Experiments find that Be13Y (Fm-3c, D2_3) has a unit cell of a = 10.24 Å.